Measured properties

## Si (lightly doped n-type, with Sc)
Experimental results
Schottky barrier for electrons: 0.3 eV